Values from experiment

## Zn (polycrystal, hot rolled)
Experimental results
thermal conductivity: 107 W/(m K)

## Al2O3 (R-3c, α (corundum))
Experimental results
thermal conductivity: 20 W/(m K)